V₆C₅ is a metal, with no band gap. W₂C has a band gap of 0 eV. It is a metal.